Reported measurements

composition, source, melting point [K]
ClNO (solid), measured, 213.55
Si, measured, 1695